| Material | Band gap (eV) |
|---|---|
| SnSe0.8Te0.2 | 0.6 |
| GeSbBiTe4 | 0.2 |
| AgInTe2 | 0.96 |
| Cd3In2Te6 | 1.16 |
| LiInTe2 | 1.5 |
| Rb2Te | 3.3 |